Experimental results

Q: What density has been measured for KSb4F13 (I-4)?
A: 4.32 g/cm³.

Task: give the experimental result for ZnGa2S4 (defect chalcopyrite structure uncertain).
Answer: density 3.8 g/cm³

Task: give the experimental result for RbCl (cubic, given as specific gravity).
Answer: density 2.8 g/cm³

Task: give the experimental result for MgSO4(H2O)7 (orthorhombic, 293 K).
Answer: density 1.687 g/cm³

Task: give the experimental result for ErMnO3 (hexagonal).
Answer: density 7.2 g/cm³

Q: What density has been measured for Er2Ge2O7 (P41212, directly measured density)?
A: 6.99 g/cm³.

Q: What density has been measured for NaAl(AsO4)F (durangite, monoclinic, calculated from X-ray cell)?
A: 3.92 g/cm³.

Task: give the experimental result for Pb5(VO4)3Cl (P63/m, vanadinite, calculated from X-ray cell).
Answer: density 6.953 g/cm³

Q: What density has been measured for Ni3Al?
A: 7.4 g/cm³.

Task: give the experimental result for Co2.33Sb0.67O4 (Fd-3m, spinel).
Answer: density 6.027 g/cm³

Task: give the experimental result for CeB4.
Answer: density 5.75 g/cm³

Q: What density has been measured for CaSO4(H2O)2 (gypsum)?
A: 2.4 g/cm³.